Q: What cohesive energy has been measured for Ag (sublimation enthalpy at 298 K, 298 K)?
A: 69.1 kcal/mol.

Task: give the experimental result for Ir (Fm-3m, ccp, enthalpy of atomization, 298 K).
Answer: cohesive energy 159 kcal/mol

Q: What cohesive energy has been measured for Na (heat of sublimation, approximate)?
A: 25.9 kcal/mol.

Task: give the experimental result for Th (enthalpy of sublimation).
Answer: cohesive energy 137.5 kcal/mol

Task: give the experimental result for LiCl (298 K).
Answer: cohesive energy 162.6 kcal/mol

Task: give the experimental result for Cu (sublimation enthalpy to monatomic gas at 298 K, 298 K).
Answer: cohesive energy 81.1 kcal/mol

Q: What cohesive energy has been measured for InSb?
A: 128 kcal/mol.

Task: give the experimental result for Re (P63/mmc, hcp, enthalpy of sublimation).
Answer: cohesive energy 185.4 kcal/mol

Q: What cohesive energy has been measured for InSb (four-coordinate structure)?
A: 128 kcal/mol.

Q: What cohesive energy has been measured for Pt (enthalpy of sublimation at 298 K, 298 K)?
A: 135.3 kcal/mol.

Q: What cohesive energy has been measured for W (Im-3m, bcc, atomization enthalpy at 298 K, 298 K)?
A: 200 kcal/mol.

Q: What cohesive energy has been measured for Li2O (Fm-3m, antifluorite)?
A: 279.5 kcal/mol.

Q: What cohesive energy has been measured for Te?
A: 47.6 kcal/mol.

Q: What cohesive energy has been measured for As (enthalpy of formation of gaseous atoms, 298 K)?
A: 72.3 kcal/mol.

Q: What cohesive energy has been measured for K (heat of sublimation, 298 K)?
A: 21.7 kcal/mol.

Q: What cohesive energy has been measured for Pb (heat of atomization at 300 K or melting point, whichever lower)?
A: 47 kcal/mol.

Q: What cohesive energy has been measured for Gd (enthalpy of formation of gaseous atoms at 298 K, 298 K)?
A: 95 kcal/mol.

Task: give the experimental result for NaF.
Answer: cohesive energy 181.8 kcal/mol

Task: give the experimental result for Rh (sublimation enthalpy at 298 K, 298 K).
Answer: cohesive energy 133.1 kcal/mol

Task: give the experimental result for Ag (enthalpy of formation of gaseous atoms, 298 K).
Answer: cohesive energy 68.4 kcal/mol

Q: What cohesive energy has been measured for Zn (enthalpy of atomization at 298 K, 298 K)?
A: 31.25 kcal/mol.

Task: give the experimental result for Fe (enthalpy of vaporization, solid to gaseous atoms).
Answer: cohesive energy 99 kcal/mol

Task: give the experimental result for Os (heat of atomization).
Answer: cohesive energy 187.4 kcal/mol

Task: give the experimental result for Cr (heat of sublimation at melting point).
Answer: cohesive energy 88.5 kcal/mol